- BaF2 (298 K): elastic constant C12 (measured) 42 GPa